Laboratory data

As measured, Bi3.25La0.75Ti3O12 (film, 455 nm film on Pt/Si) is found to have a breakdown field of 2.04 MV/cm.

As measured, KCl (average, strain-free crystals) is found to have a breakdown field of 0.93 MV/cm.